Measured properties

Experiment gives Ge (at 10600 nm, coarsely rounded value) a refractive index of 4.

Experiments find that RbH2AsO4 (at 546 nm, tetragonal I, along c, 298 K) has a refractive index of 1.52.

Experiments find that ZrO2 (film, at 500 nm, as-deposited by sputtering, mixed orthorhombic and monoclinic, not fully dense) has a refractive index of 1.8.

Experiment gives CaAl4O7 (C2/c, at 589 nm, grossite, middle principal value) a refractive index of 1.618.

Experiment gives SrS2O6(H2O)4 (at 579 nm, rhombohedral, along c) a refractive index of 1.5262.

Experiment gives SrVSi2O7 (Cmcm, at 589 nm, haradaite, middle principal value) a refractive index of 1.72.

Experiments find that Si3N4 (at 500 nm) has a refractive index of 2.

Experiment gives Ca2Mn(PO4)2(H2O)2 (at 589 nm, fairfieldite, single tabulated value) a refractive index of 1.644.

Experiments find that AlN (film, at 550 nm, sputtered at 40% nitrogen, 298 K) has a refractive index of 2.04.

Experiment gives Rb4Ca4(V2O7)3(H2O)17 (at 589 nm, orthorhombic, least principal value) a refractive index of 1.643.

Experiment gives ZnF2 (P42/mnm, rutile) a refractive index of 1.497.

Experiment gives Cs2Mg(SO4)2(H2O)6 (at 656.3 nm, monoclinic Tutton's salt, least principal value) a refractive index of 1.4832.

Experiments find that TeO2 (long-wavelength limit, along c) has a refractive index of 2.32.

Experiment gives CaAl2Si4O12(H2O)4 (at 589 nm, laumontite, least principal value) a refractive index of 1.513.

Experiment gives Pd (film, at 1937 nm) a refractive index of 3.339.

Experiments find that NaHSO4(H2O)1 (at 589 nm, middle principal value, 298 K) has a refractive index of 1.46.

Experiments find that RbTiOAsO4 (at 633 nm, greatest principal value) has a refractive index of 1.9184.

Experiment gives SiO2 (at 718.9 nm, quartz, absolute index (relative to vacuum), in the basal plane, 1038 K) a refractive index of 1.5313.

Experiment gives Al2(SO4)3(H2O)15.5 (at 589 nm, alunogen, natural, partly dehydrated, middle principal value) a refractive index of 1.461.

Experiments find that C (Fd-3m, diamond, average index) has a refractive index of 2.43.

Experiments find that MgSnCl6(H2O)6 (at 656 nm, along c) has a refractive index of 1.583.

Experiment gives PbCO3 (Pnma, at 589 nm, cerussite, mean of the principal indices) a refractive index of 1.986.

Experiment gives GaAs (at 1020 nm) a refractive index of 3.5.

Experiments find that Pu2(SO4)3(H2O)5 (at 589 nm, middle principal value) has a refractive index of 1.628.